{"formula": "Pr0.5Sr0.5MnO3 (made by ball milling, 4 h milled)", "source": "lab-measured", "Curie temperature [K]": 250}
{"formula": "GdCo0.6Al1.4", "source": "lab-measured", "Curie temperature [K]": 82}
{"formula": "FePd", "source": "lab-measured", "Curie temperature [K]": 738}
{"formula": "Dy0.6Er0.4Al2 (in a field of 19 kOe)", "source": "lab-measured", "Curie temperature [K]": 49}
{"formula": "ZrZn2 (sensitive to impurities)", "source": "lab-measured", "Curie temperature [K]": 25}
{"formula": "Fe1.7Co0.3P", "source": "lab-measured", "Curie temperature [K]": 423}
{"formula": "PaCl4", "source": "lab-measured", "Curie temperature [K]": 182}
{"formula": "La(Fe0.9Si0.1)13B0.2 (Fm-3c, NaZn13 type)", "source": "lab-measured", "Curie temperature [K]": 199}